Si (diamond, 290 K) | experimental | band gap 1.11 eV
NiAs2 (Pnnm, ceramic, β, rammelsbergite, marcasite type, thermal gap, approximate, from data at 400-500 K, resistivity vs temperature) | experimental | band gap 0.05 eV
Ne (film, solid, j = 3/2 exciton series limit, synchrotron transmission and reflection, 8 K) | experimental | band gap 21.58 eV
CdSe (thermal band gap, 300 K) | experimental | band gap 1.7 eV
CdTe (approximate value, 298 K) | experimental | band gap 1.5 eV
SiC (4H) | experimental | band gap 3.28 eV
NaTaO3 (orthorhombic, direct) | experimental | band gap 4.1 eV
AlN | experimental | band gap 6.12 eV
ZnTe (F-43m, zincblende, direct, 300 K) | experimental | band gap 2.24 eV
Pb5Sn3Sb2S14 | experimental | band gap 0.65 eV
AgNbO3 | experimental | band gap 2.8 eV
MnSi1.73 (higher manganese silicide, thermal gap from intrinsic conduction at 700-1000 C, intrinsic electrical conductivity) | experimental | band gap 0.6 eV
NaCl (film, absorption shoulder assigned to onset of band-to-band transitions, optical absorption) | experimental | band gap 8.6 eV
CdS (bulk material) | experimental | band gap 2.42 eV
CdSe (low temperature, exciton energy plus binding energy, exciton spectroscopy) | experimental | band gap 1.84 eV
NaSn5Pb13SbTe20 (polycrystal, cubic) | experimental | band gap 0.16 eV
CdS (bulk) | experimental | band gap 2.5 eV
Bi2Se3 | experimental | band gap 0.28 eV
InN (P63mc, film, 7.5e+18 carriers per cm³, wurtzite, n-type, carrier-renormalized gap, Burstein-Moss shift removed by line-shape analysis, spectroscopic ellipsometry, 298 K) | experimental | band gap 0.57 eV
As2Se3 | experimental | band gap 2.0 eV
ZnS (P63mc, wurtzite, low temperature, transmission and reflectivity) | experimental | band gap 3.91 eV
TaS3 (monoclinic, Peierls gap 2Δ of the charge-density-wave state) | experimental | band gap 0.16 eV
Ca2Sb2O7 (weberite) | experimental | band gap 3.9 eV
Cu2ZnSnSe4 (kesterite) | experimental | band gap 1.0 eV
AgGaS2 (I-42d, chalcopyrite, direct, approximate) | experimental | band gap 2.6 eV
Tl2S (approximate) | experimental | band gap 1.0 eV
AgIn5S8 (Fd-3m, cubic spinel, direct, 96 K) | experimental | band gap 1.9 eV
GaAs (F-43m, zincblende, direct, 4 K) | experimental | band gap 1.52 eV
YTiO3 (perovskite, Mott insulator) | experimental | band gap 1.0 eV
PbTe (film, direct, unstressed film removed from substrate, magnetoabsorption, 77 K) | experimental | band gap 0.22 eV
SnSe2 (P-3m1, trigonal) | experimental | band gap 0.97 eV
In0.78Ga0.22As (film) | experimental | band gap 0.5 eV